Q: What optical gap has been measured for CdTe (amorphous, film, direct, 1100 A thick evaporated film, optical transmission)?
A: 1.56 eV.

Q: What optical gap has been measured for CdS (film, cubic, direct, annealed in N2 with CdCl2 at 380 C, Tauc plot from transmittance, 300 K)?
A: 2.27 eV.

Task: give the experimental result for CaS (Fm-3m, NaCl type, absorption edge, 300 K).
Answer: optical gap 4.2 eV

Task: give the experimental result for BaTiO3.
Answer: optical gap 3.31 eV

Task: give the experimental result for Pr2O3 (optical).
Answer: optical gap 3.9 eV

Task: give the experimental result for ZnO (P63mc, wurtzite, approximate absorption onset).
Answer: optical gap 3.4 eV

Task: give the experimental result for NaBr (approximate one-photon absorption edge).
Answer: optical gap 7.7 eV

Task: give the experimental result for BaSi2 (film, orthorhombic, indirect absorption edge, including phonon energy; a-axis-oriented epitaxial film, optical transmission, 298 K).
Answer: optical gap 1.34 eV

Q: What optical gap has been measured for CuIn2Se3.5 (ordered vacancy compound)?
A: 1.22 eV.

Task: give the experimental result for AgCd2GaS4 (orthorhombic, 300 K).
Answer: optical gap 2.15 eV

Q: What optical gap has been measured for SrTi0.995Ir0.005O3 (powder, 0.5% dopant, visible absorption edge involving dopant levels in the gap, not the host gap, diffuse reflectance)?
A: 2.3 eV.

Task: give the experimental result for GeS2 (amorphous).
Answer: optical gap 3.07 eV

Task: give the experimental result for Sm2CuO4.
Answer: optical gap 1.2 eV

Q: What optical gap has been measured for As2S3 (amorphous, absorption edge, glass)?
A: 2.3 eV.

Task: give the experimental result for CdO (polycrystal, indirect, degenerate n-type, annealed at 1000 C, Burstein shifted, photocurrent spectroscopy).
Answer: optical gap 1.1 eV

Q: What optical gap has been measured for SiC (hexagonal, optical absorption, 300 K)?
A: 2.9 eV.

Q: What optical gap has been measured for TiO2 (P42/mnm, rutile, direct Tauc plot, undoped, Tauc plot)?
A: 3.03 eV.

Task: give the experimental result for V2O5 (film, pulsed-laser deposited at 30 °C substrate temperature, UV-vis-NIR spectroscopy).
Answer: optical gap 2.47 eV

Q: What optical gap has been measured for C (amorphous, film, sp2-rich a-C, unhydrogenated, 300 W RF power, optical absorption)?
A: 1.46 eV.

Task: give the experimental result for InAs0.23Sb0.77 (film, approximate, infrared absorption).
Answer: optical gap 0.1 eV

Task: give the experimental result for Si (7.5e+15 carriers per cm³, n-type; energy where absorption is 10 cm-1, photothermal deflection spectroscopy).
Answer: optical gap 1.13 eV

Task: give the experimental result for CuInTe2.
Answer: optical gap 0.95 eV

Q: What optical gap has been measured for Cu2O (film, cuprite, direct, 90 nm thick film, average of three samples, Tauc plot)?
A: 2.37 eV.

Task: give the experimental result for SiO2 (amorphous, fundamental absorption edge).
Answer: optical gap 9.0 eV